Experimental results

compound, source, density [g/cm³]
"Mn (A6, 293 K)", measured, 7.2
"SnCl2 (Pnma, orthorhombic)", measured, 4
"RhGe1.5Se1.5 (trigonal, calculated from X-ray cell)", measured, 7
"Co0.167Pd0.833 (composition converted from weight percent, 293 K)", measured, 12
"CaCuVO4(OH) (P212121, calciovolborthite)", measured, 3.8
"Zn8P12N24Te2 (cubic, from X-ray cell)", measured, 4.3
"S (specific gravity, rounded)", measured, 2
"CsCdDySe3 (orthorhombic, X-ray density, 153 K)", measured, 5.8
"Na2Ga2GeSe6 (orthorhombic, calculated from X-ray cell)", measured, 4.1
TbBe13, measured, 3.4
LiBr (given as specific gravity), measured, 3.5
Y2SiO5 (Ce-doped scintillator), measured, 4.5
"CuSO4(H2O)5 (P-1, chalcanthite, calculated from X-ray cell)", measured, 2.3
"Ta2O5 (film, textured polycrystalline sputtered film)", measured, 8.6
"MgCO3 (magnesite, average for natural mineral samples)", measured, 3
"MnCl2 (scacchite, given as specific gravity)", measured, 3
"Ca2SiO4 (belite, hexagonal)", measured, 3
"K2CuCl4(H2O)2 (P42/mnm, mitscherlichite, natural crystals, specific gravity)", measured, 2.4
Sc, measured, 3
MoSi2 (theoretical density), measured, 6.2
"TiO2 (P42/mnm, rutile)", measured, 4.2
(CaO)3(Al2O3)(H2O)6 (cubic), measured, 2.5
"Ag2SnAs6Se12 (trigonal, X-ray density)", measured, 5.8
Cu5HoS4 (hexagonal Cu5RTe4 type), measured, 5.4
LiMnO4(H2O)3, measured, 2.1
KFe2Al(Si2Al2O10)(OH)2 (siderophyllite), measured, 3.1
CaSc2O4, measured, 3.9
"Se (gray, printed as specific gravity)", measured, 4.8
"HgO (Pnma, montroydite, X-ray density)", measured, 11
KNO3 (273 K), measured, 2.1
"Ca6(H2O)6Mn9O6(PO4)9(H2O)3 (Cc, robertsite)", measured, 3.1
"SiO2 (high cristobalite, cubic, 773 K)", measured, 2.2